Values from experiment

Researchers measured Fe3O4 (powder, magnetite, higher-field sextet, minor phase in natural hematite, for Fe, 298 K) and found that its hyperfine field is 49 T. Researchers measured Fe3O4 (spinel, octahedral B site, Fe2.5+, single-sextet fit, for Fe, 298 K) and found that its hyperfine field is 46 T. Researchers measured Fe2O3 (hematite, for Fe) and found that its hyperfine field is 52 T. When RbFeF3 (powder, site I, stress-free, for Fe, 42 K) is measured, the hyperfine field is 26 T. Researchers measured Fe2O3 (hematite, natural hematite in soil, average field, for Fe, 298 K) and found that its hyperfine field is 51 T. When Ta0.8Fe0.2S3 (monoclinic, chain I site, field-induced, in 2.0 T applied field, for Fe, 4.2 K) is measured, the hyperfine field is 0.95 T. When Fe4N (film, γ', sextet of relative intensity 2; nitrided layer on cast steel, for Fe, 298 K) is measured, the hyperfine field is 22 T. When Y3Fe5O12 (garnet, octahedral site, Fe3+, for Fe, 298 K) is measured, the hyperfine field is 48 T.